Measured properties

FeS2 (Pa-3, pyrite) | measured | elastic constant C44 105 GPa
Y (hexagonal, 298 K) | measured | elastic constant C44 24 GPa
Zn (hexagonal, 298 K) | measured | elastic constant C44 39 GPa
TiN (film, cubic, epitaxial (001) film on MgO) | measured | elastic constant C44 163 GPa
Ni3Ge (Pm-3m, L12) | measured | elastic constant C44 103 GPa
Pd (Fm-3m, fcc, 298 K) | measured | elastic constant C44 72 GPa
Al (adiabatic, 293 K) | measured | elastic constant C44 28 GPa
Ag0.976Zn0.024 | measured | elastic constant C44 46 GPa
Cu0.96Ga0.04 | measured | elastic constant C44 74 GPa
NaBr (298 K) | measured | elastic constant C44 10 GPa
Nd3Ga5O12 (Ia-3d, garnet, 293 K) | measured | elastic constant C44 84 GPa
Ho | measured | elastic constant C44 26 GPa
BaTiO3 (tetragonal, constant electric field, 298 K) | measured | elastic constant C44 56 GPa
Be2SiO4 (R-3, phenacite, 298 K) | measured | elastic constant C44 91 GPa
Na (298 K) | measured | elastic constant C44 4.3 GPa
MgAl2O4 (spinel, 500 K) | measured | elastic constant C44 154 GPa
NaI (Fm-3m, rocksalt) | measured | elastic constant C44 7.4 GPa
SiO2 (quartz, 293 K) | measured | elastic constant C44 58 GPa
InSb (F-43m, zinc-blende) | measured | elastic constant C44 31 GPa
BaTiO3 (tetragonal, 296 K) | measured | elastic constant C44 61 GPa
HIO3 (orthorhombic, 298 K) | measured | elastic constant C44 18 GPa
Ni (adiabatic, 0 K) | measured | elastic constant C44 132 GPa
RbF (Fm-3m, NaCl structure, adiabatic, 298 K) | measured | elastic constant C44 9.2 GPa
BaF2 (Fm-3m, fluorite, adiabatic, 295 K) | measured | elastic constant C44 25 GPa
LiCl (Fm-3m, NaCl type, adiabatic, 299 K) | measured | elastic constant C44 25 GPa
Ca5(PO4)3(OH) (hydroxyapatite, hexagonal, fitted to leaky surface wave velocities) | measured | elastic constant C44 48 GPa
KF (Fm-3m, NaCl type, adiabatic, 300 K) | measured | elastic constant C44 13 GPa
FeSO4(H2O)7 (monoclinic, monoclinic, unique axis along z) | measured | elastic constant C44 6.4 GPa
CsI (Pm-3m, CsCl structure, adiabatic, 298 K) | measured | elastic constant C44 6.4 GPa
CsBr (Pm-3m, CsCl type, 298 K) | measured | elastic constant C44 7.5 GPa
Cr (300 K) | measured | elastic constant C44 101 GPa
Na (Im-3m, bcc, extrapolated to 4 K from 78-195 K data, 4 K) | measured | elastic constant C44 6.3 GPa